Laboratory data

Experiment gives Au (gold, 298 K) an elastic constant C44 of 42 GPa.